Measurements on KH2PO4 (at 633 nm, r41 (r231), unclamped, about 10 kHz) yield a Pockels coefficient of 8.6 pm/V.

Measurements on BaTiO3 (at 632.8 nm, 4mm, r33, clamped) yield a Pockels coefficient of 40.6 pm/V.

Measurements on BaTiO3 (at 633 nm, r13, clamped (high frequency)) yield a Pockels coefficient of 8 pm/V.

By experiment, one obtains for Bi12TiO20 (r41) a Pockels coefficient of 5.75 pm/V.

Measurements on LiTaO3 (at 633 nm, r13, high frequency (clamped)) yield a Pockels coefficient of 7 pm/V.

By experiment, one obtains for LiNbO3 (at 632.8 nm, r13, unclamped, stoichiometric, 298 K) a Pockels coefficient of 10.4 pm/V.

By experiment, one obtains for LiNbO3 (R3c, r33) a Pockels coefficient of 30.8 pm/V.

By experiment, one obtains for Bi4Si3O12 (at 630 nm, eulytite, r41) a Pockels coefficient of 0.54 pm/V.

By experiment, one obtains for GaAs (at 1020 nm, r231, clamped) a Pockels coefficient of 1.2 pm/V.

By experiment, one obtains for LiNbO3 (R3c, at 633 nm, lithium niobate type, effective rc = r33-(no/ne)^3 r13, unclamped) a Pockels coefficient of 19 pm/V.

By experiment, one obtains for InP (at 1208 nm, r41, clamped) a Pockels coefficient of -1.54 pm/V.

By experiment, one obtains for KH2PO4 (component not named, field along optic axis) a Pockels coefficient of -10.7 pm/V.

Measurements on BaB2O4 (β, r22 (printed r_yyy)) yield a Pockels coefficient of 2.1 pm/V.

Measurements on NH4H2PO4 (r41) yield a Pockels coefficient of 21 pm/V.

Measurements on KNbO3 (at 632.8 nm, r13, clamped) yield a Pockels coefficient of 21 pm/V.

Measurements on Bi12SiO20 (at 870 nm, cubic, r41) yield a Pockels coefficient of 4.35 pm/V.

By experiment, one obtains for CuBr (at 525 nm, r41, unclamped) a Pockels coefficient of 0.85 pm/V.

By experiment, one obtains for GaAs (at 900 nm, cubic (-43m), r41) a Pockels coefficient of 1.1 pm/V.

Measurements on NH4H2PO4 (at 546 nm, r63, clamped, magnitude only) yield a Pockels coefficient of 5.5 pm/V.

By experiment, one obtains for (NH4)H2PO4 (tetragonal (-42m), r63, low frequency (unclamped)) a Pockels coefficient of -8.5 pm/V.

Measurements on LiTaO3 (at 630 nm, r33) yield a Pockels coefficient of 27 pm/V.

Measurements on ZnS (at 633 nm, wurtzite, r33, unclamped) yield a Pockels coefficient of 1.85 pm/V.

By experiment, one obtains for RbTiOPO4 (KTP type, r13, unclamped) a Pockels coefficient of 10.9 pm/V.

By experiment, one obtains for GaPO4 (at 632.8 nm, low-temperature form, point group 32, r11, clamped, right-handed crystal, IEEE 176-1987 sign, 298 K) a Pockels coefficient of -0.9 pm/V.